Measured properties

Ru (close-packed hexagonal) by measurement -> bulk modulus 321 GPa